Values from experiment

| composition | effective paramagnetic moment [μB], experimental |
|---|---|
| EuRh2Si2 (for Eu) | 7.2 |
| FeP (Pnma, MnP type, for Fe) | 3.42 |
| Pr2O3 (body-centered cubic, for Pr) | 3.59 |
| Er2Co3Si5 (for Er) | 9.64 |
| YBa2Cu3O6.34 (tetragonal, average per Cu ion, for Cu) | 0.37 |
| CeNiGe2 (Cmcm, CeNiSi2 type, for Ce) | 2.5 |
| NiSO4 (for Ni) | 3.42 |
| (NH4)3VF6 (approximate value common to the series, for V, 298 K) | 2.8 |
| K3Mn(CN)6 (for Mn, 300 K) | 3.2 |
| MnO (for Mn) | 6.26 |
| MoCl4 (β, second of two preparations, for Mo) | 2.54 |
| GdBe13 (above 19 K, for Gd) | 7.82 |
| U2N3 (β, for U) | 1.84 |
| YbFe4Sb12 (per formula unit (one Yb), Curie-Weiss fit above 100 K, any Fe-Sb framework contribution not subtracted, for Yb) | 3.09 |
| Fe2C (for Fe) | 5.55 |
| Cs2RhCl6 (Fm-3m, K2PtCl6 type, for Rh, 298 K) | 1.78 |
| YbCuGe (Curie-Weiss fit above 100 K, for Yb, along a) | 4.27 |
| TlFeCl3 (fit above about 80 K, for Fe) | 5.61 |
| PrBa2Cu3O7 (oxygen content 7-delta, for Pr) | 2.7 |
| TbAl2 (for Tb) | 9.82 |
| Co0.25Mg0.75Al2O4 (Fd-3m, spinel, quenched from 1473 K, for Co) | 4.8 |
| Mn0.33TaS2 (P6322, for Mn) | 4.82 |
| K3CoF6 (for Co, 300 K) | 5.53 |
| MoCl3 (paramagnetic form from MoCl5 decomposition, corrected for temperature-independent term, for Mo, 90 to 300 K) | 1 |
| SmNiGe2 (Cmcm, CeNiSi2 type, for Sm) | 1.17 |
| GdH2 (polycrystal, for Gd) | 7.7 |
| HoAs (Fm-3m, NaCl type, for Ho) | 10.5 |
| K2MnCl6 (Fm-3m, powder, K2PtCl6 type, fit 63 to 295 K, for Mn) | 3.9 |
| TiBe1.7Cu0.3 (for Ti, 35 to 120 K) | 1.57 |
| UBeGe (P63/mmc, ZrBeSi type, for U) | 3.1 |
| Ce0.05Co4Sb12 (filled skutterudite, for Ce) | 2.58 |
| Cs2CoCl4 (for Co, along principal axis 1, 296.8 K) | 4.51 |